Laboratory data

When (Fe0.5V0.5)2O3 (relative to stainless steel, for Fe, 300 K) is measured, the isomer shift is 0.51 mm/s.

When CaSnSiO5 (malayite, against SnO2; octahedral Sn4+, for Sn, 298 K) is measured, the isomer shift is -0.07 mm/s.

Researchers measured Dy (161Dy 26 keV line, absorber relative to GdF3 source, for Dy) and found that its isomer shift is 2.7 mm/s.

Researchers measured KAuCl4(H2O)2 (relative to 197Pt/Pt source, for Au, 4.2 K) and found that its isomer shift is 0.87 mm/s.

Researchers measured La0.5Sr0.5FeO3 (perovskite, relative to Fe foil, mixed-valence site with 298 kOe field, for Fe, 4.2 K) and found that its isomer shift is 0.1 mm/s.

Researchers measured SnF4(BrF5)2 (relative to β-Sn, for Sn) and found that its isomer shift is -3.02 mm/s.

When Fe9O3(Si6O17)(OH)5 (P21/c, deerite, vs alpha-Fe; Fe2+ doublet with splitting 2.68; natural sample, minor Mg, Al, for Fe, 375 K) is measured, the isomer shift is 1.07 mm/s.

When Ba0.4La0.6CoO3 (relative to Fe metal; low-energy line, low-spin trivalent and tetravalent sites, for Fe, 407 K) is measured, the isomer shift is 0.03 mm/s.

Researchers measured Y1.5Gd1.5Fe5O12 (Ia-3d, powder, garnet, against α-Fe at room temperature; octahedral (a) site, for Fe, 298 K) and found that its isomer shift is 0.36 mm/s.

Researchers measured Eu2O3 (monoclinic, relative to EuF3/SmF3, for Eu) and found that its isomer shift is 1.09 mm/s.

When Np (relative to NpO2; site with larger quadrupole interaction, for Np, 4.2 K) is measured, the isomer shift is -1.3 mm/s.

Researchers measured Fe1.56Al0.44(SO4)3 (powder, mikasaite, relative to alpha-Fe; natural mineral, for Fe, 290 K) and found that its isomer shift is 0.47 mm/s.

Researchers measured FeCl2 (relative to iron metal at room temperature, for Fe, 77 K) and found that its isomer shift is 1.2 mm/s.

When MnPtSn (relative to BaSnO3 source at room temperature, for Sn, 394 K) is measured, the isomer shift is 1.56 mm/s.

Researchers measured FeTi (Pm-3m, CsCl structure, relative to metallic iron at 295 K, for Fe, 78 K) and found that its isomer shift is -0.02 mm/s.

When KIO4 (127I, relative to I-, for I) is measured, the isomer shift is 0.68 mm/s.

Researchers measured YSr2Cu2.7Fe0.3O7 (relative to alpha-Fe; doublet I, square-planar Cu(1) site; oxygen content nominal, for Fe, 298 K) and found that its isomer shift is 0.16 mm/s.

Researchers measured Fe2.31Mg0.18Mn0.07Ca0.07Al1.96Si3.25O12 (Ia-3d, powder, almandine garnet, against alpha-Fe; Fe2+ in dodecahedral 24c site; natural crystal, for Fe, 298 K) and found that its isomer shift is 1.29 mm/s.

Researchers measured FeS2 (Pnnm, marcasite, relative to metallic iron, for Fe, 298 K) and found that its isomer shift is 0.29 mm/s.

When IF5 (against ZnTe, 127I scale, for I) is measured, the isomer shift is -1.34 mm/s.

When Fe2O3 (amorphous, film, thick film, relative to sodium nitroprusside (SNP), for Fe) is measured, the isomer shift is 0.6 mm/s.

When AgFe2S3 (argentopyrite, six-peak spectrum 1, relative to metallic iron, for Fe, 300 K) is measured, the isomer shift is 0.49 mm/s.

When Ru(NH3)6Cl2 (relative to Ru metal, for Ru, 4.2 K) is measured, the isomer shift is -0.92 mm/s.

When Mg0.75Mn0.5Fe1.75O4 (against Co57 in Pt source, for Fe, 77 K) is measured, the isomer shift is 0.1 mm/s.

When K2TeO3 (relative to I-125 in Cu source, for Te) is measured, the isomer shift is 0.14 mm/s.

Researchers measured Al5Fe2 (relative to alpha-iron, converted from 57Co/Pt source, for Fe) and found that its isomer shift is 0.289 mm/s.

When Na3Fe(CN)5NH3(H2O) (centre shift relative to sodium nitroprusside at 295 K, for Fe) is measured, the isomer shift is 0.26 mm/s.

When SnBr4 (relative to SnO2, liquid nitrogen temperature, for Sn) is measured, the isomer shift is 1.14 mm/s.

Researchers measured YbB6 (170Yb, relative to YbAl2, for Yb) and found that its isomer shift is -0.19 mm/s.

When (NH4)2OsBr6 (189Os 36.2 keV transition, relative to 189Ir metal source, for Os) is measured, the isomer shift is 0.83 mm/s.

Researchers measured Gd2Fe14B (4g site, center shift against 155Eu in Pd source, for Gd, 120 K) and found that its isomer shift is 0.205 mm/s.

Researchers measured FeOOH (goethite, against alpha-Fe, for Fe, 295 K) and found that its isomer shift is 0.37 mm/s.